CaZrO3 (perovskite, cubic or pseudocubic perovskite cell) | experimental | unit cell a = 4.02 Å
Nb0.4Re0.6 (I-43m, A12) | experimental | unit cell a = 9.781 Å
MoRh (MgCd type, orthorhombic) | experimental | unit cell a = 2.745 Å, b = 4.785 Å, c = 4.413 Å
Al2O3 (χ, cubic) | experimental | unit cell a = 7.95 Å
MnIn2S3Se1 (Fd-3m, spinel, 298 K) | experimental | unit cell a = 10.83 Å
Li5GeP3 (Fm-3m, CaF2 type) | experimental | unit cell a = 5.891 Å
TbNiGe3 (SmNiGe3 type) | experimental | unit cell a = 21.496 Å, b = 4.058 Å, c = 4.054 Å
SrRuO3 (orthorhombic) | experimental | unit cell a = 5.573 Å, b = 7.856 Å, c = 5.538 Å
B6C1.28O0.31 (R-3m, α-rhombohedral boron type) | experimental | unit cell a = 5.582 Å, c = 12.135 Å
Ce0.99Co4Sb9.65Ge2.51 (Im-3, powder, filled skutterudite) | experimental | unit cell a = 8.945 Å
TlSn2F5 (monoclinic) | experimental | unit cell a = 10.247 Å, b = 4.263 Å, c = 7.404 Å
Ca4(Si2O6)(CO3)(OH)2 (fukalite) | experimental | unit cell a = 7.573 Å, b = 23.364 Å, c = 11.544 Å